Experimental results

Q: What Debye temperature has been measured for MgF2 (P42/mnm, rutile type, derived from elastic constants, elastic)?
A: 602 K.

Task: give the experimental result for MgSiO3 (perovskite, from room-temperature elastic moduli, elastic, 298 K).
Answer: Debye temperature 1094 K